Reported measurements

Measurements on Mn(OH)2 (P-3m1, pyrochroite) yield a density of 3.2 g/cm³.

Measurements on P (α-white (cubic)) yield a density of 1.9 g/cm³.

By experiment, one obtains for Fe0.717Al0.283 a density of 6.5 g/cm³.

By experiment, one obtains for CeB4 a density of 5.7 g/cm³.

By experiment, one obtains for MgSeO4(H2O)6 (monoclinic crystals) a density of 1.9 g/cm³.

By experiment, one obtains for Ni2B (tetragonal, theoretical density) a density of 8.1 g/cm³.

Measurements on Co3Se4 (bornhardtite (spinel group)) yield a density of 6.2 g/cm³.

By experiment, one obtains for Al2O3 (ceramic, 99.9 wt% alumina) a density of 4 g/cm³.

Measurements on SiO2 (crystalline silica, polymorph not named, 298 K) yield a density of 2.6 g/cm³.

By experiment, one obtains for GaP0.13As0.87 (293 K) a density of 5.2 g/cm³.

Measurements on NaIO3 (orthorhombic, 290.65 K) yield a density of 4.3 g/cm³.

Measurements on Hg0.7Tl0.3Ba2Ca2Cu3O8 (ceramic, Hg-1223, tetragonal, X-ray density, nominal composition, excess oxygen) yield a density of 6.2 g/cm³.

By experiment, one obtains for TaB2 (P6/mmm, AlB2 type) a density of 13 g/cm³.

Measurements on Ge yield a density of 5.3 g/cm³.

Measurements on CaCl2(H2O)2 (Pbcn) yield a density of 1.9 g/cm³.

Measurements on Na2GeO3 (295 K) yield a density of 3.3 g/cm³.

By experiment, one obtains for Mg (298 K) a density of 1.7 g/cm³.

By experiment, one obtains for Na2BaSnS4 (tetragonal, calculated from X-ray cell) a density of 3.5 g/cm³.

Measurements on ZrSiO4 (I41/amd, zircon, blue gem zircon, given as specific gravity) yield a density of 4.7 g/cm³.

Measurements on Ga2O3 (hexagonal (Fe2O3 type), calculated from crystal structure) yield a density of 6.4 g/cm³.

Measurements on NaNO3 (R-3c, nitratine, calculated from X-ray cell) yield a density of 2.2 g/cm³.

By experiment, one obtains for Ag (specific gravity of mineral) a density of 10 g/cm³.

Measurements on Y (293 K) yield a density of 4.5 g/cm³.

By experiment, one obtains for UAl21Cr2 a density of 4 g/cm³.

By experiment, one obtains for Co (99% Co, annealed) a density of 8.9 g/cm³.

By experiment, one obtains for Mg2SiO4 (Pnma, olivine, 298 K) a density of 3.2 g/cm³.

Measurements on Ba3Mg2Fe24O41 (Z-type, X-ray density) yield a density of 5.2 g/cm³.

By experiment, one obtains for SiC (α (hexagonal)) a density of 3.2 g/cm³.

Measurements on Cu0.9519Al0.0481 (298 K) yield a density of 8.6 g/cm³.

Measurements on CrSi2 yield a density of 4.9 g/cm³.

By experiment, one obtains for SrTiO3 (298 K) a density of 5.1 g/cm³.

By experiment, one obtains for KBr a density of 2.8 g/cm³.